Values from experiment

Mg3Al2(SiO4)3 (pyrope, printed as specific gravity of mineral) | experimental | density 3.5 g/cm³
Na2BeSi2O6 (Fdd2, chkalovite, calculated from cell) | experimental | density 2.7 g/cm³
Pb2Mg2(OH)2Si2O7 (molybdophyllite, specific gravity of mineral) | experimental | density 4.7 g/cm³
Li0.5Pb1.75GeS4 (cubic, calculated from X-ray cell, 173 K) | experimental | density 5.5 g/cm³
BeS (cubic, 298 K) | experimental | density 2.4 g/cm³
As2O3 | experimental | density 3.9 g/cm³
Ca(NH4)2(HPO4)2(H2O) (swaknoite, synthetic, calculated from X-ray cell) | experimental | density 1.9 g/cm³
Cu3SbS4 (I-42m, famatinite) | experimental | density 4.6 g/cm³
Sb2S3 (orange, 298 K) | experimental | density 4.1 g/cm³
Ca5(PO4)3F | experimental | density 3.2 g/cm³
PrSF (P4/nmm, tetragonal PbFCl type, directly measured, not X-ray, 298 K) | experimental | density 5.7 g/cm³
Dy (293 K) | experimental | density 8.6 g/cm³
Na2Ti2Si2O9 (Pbcn, lorenzenite, natural crystal, possible trace La, Ce, Nd) | experimental | density 3.4 g/cm³
Al5(PO4)(SO4)(OH)10(H2O)8 (hotsonite, triclinic, calculated from X-ray cell) | experimental | density 2 g/cm³
BaCO3 (Pnma, witherite, from specific gravity) | experimental | density 4.3 g/cm³
PbMn3Al4(CO3)4(SO4)O5(H2O)5 (nasledovite) | experimental | density 3.1 g/cm³
Ni3Si | experimental | density 7.9 g/cm³
Al3(PO4)2(OH)3(H2O)5 (Pnma, wavellite) | experimental | density 2.4 g/cm³
Cs2PoBr6 (face-centered cubic) | experimental | density 4.8 g/cm³
PbO (massicot, specific gravity of mineral) | experimental | density 9.6 g/cm³
GdH3 (hexagonal) | experimental | density 6.6 g/cm³
ScBr3 (R-3, FeCl3 type, 298 K) | experimental | density 3.9 g/cm³
As2O3 (claudetite, specific gravity) | experimental | density 4.2 g/cm³
Pb | experimental | density 11 g/cm³
Mn6Zn3(OH)8(AsO4)2(SiO4) (holdenite) | experimental | density 4.1 g/cm³
TlClO4 (rhombic, 298 K) | experimental | density 5 g/cm³
CuTeO3(H2O)2 (teineite) | experimental | density 3.8 g/cm³
PbCrO4 (crocoite, printed as specific gravity) | experimental | density 6 g/cm³
Tl2GeSe3 (triclinic, X-ray density) | experimental | density 6.8 g/cm³
PtCo (permanent magnet grade) | experimental | density 16 g/cm³
AlN (P63mc, wurtzite, 298 K) | experimental | density 3.3 g/cm³
NaCl (halite, given as specific gravity) | experimental | density 2.2 g/cm³